Reported measurements

Researchers measured Ge (averaged over plasmon momenta, slightly above long-wavelength limit) and found that its bulk plasmon energy is 16 eV.
When ZrS2 (all 16 valence electrons, q perpendicular to c, in the basal plane) is measured, the bulk plasmon energy is 20.3 eV.
When SN (polymeric (SN)x, all valence electrons, broad peak, along b) is measured, the bulk plasmon energy is 23 eV.
Researchers measured Be (plasma radiation peak under electron bombardment, not energy loss) and found that its bulk plasmon energy is 18.1 eV.
Researchers measured Ag (plasmon coupled with d-band interband transitions, epsilon1 = 0) and found that its bulk plasmon energy is 3.8 eV.